Reported measurements

As measured, ZnS (at 1064 nm, α (hexagonal), d33) is found to have a second-harmonic coefficient of 14 pm/V. InSb (at 1058 nm, d14) was studied experimentally, and its second-harmonic coefficient equals 520 pm/V. As measured, TlIO3 (at 1064 nm, d32, relative to LiIO3 d33) is found to have a second-harmonic coefficient of 4 pm/V. LiNbO3 (3m, d33, near-stoichiometric (Li/Nb 0.99), fundamental 1064 nm where available) was studied experimentally, and its second-harmonic coefficient equals -29 pm/V. ZnO (d31) was studied experimentally, and its second-harmonic coefficient equals 1.7 pm/V. KNbO3 (orthorhombic, d31) was studied experimentally, and its second-harmonic coefficient equals 11 pm/V. As measured, NaClO3 (at 694.3 nm, cubic, d14) is found to have a second-harmonic coefficient of 0.46 pm/V. As measured, BiB3O6 (at 1079.5 nm, d22) is found to have a second-harmonic coefficient of 2.5 pm/V. SiO2 (at 1064 nm, alpha-quartz, d111) was studied experimentally, and its second-harmonic coefficient equals 0.3 pm/V. Te (at 28000 nm, d11) was studied experimentally, and its second-harmonic coefficient equals 574 pm/V. LiInS2 (at 10600 nm, d32, measured relative to GaAs d36) was studied experimentally, and its second-harmonic coefficient equals 5.3 pm/V.